Values from experiment

LiGaO2 (along a) | measured | static permittivity 7
Si3N4 (manufacturer's data) | measured | static permittivity 9.2
EuO (298 K) | measured | static permittivity 23.9
SiO2 (amorphous, fused silica) | measured | static permittivity 3.78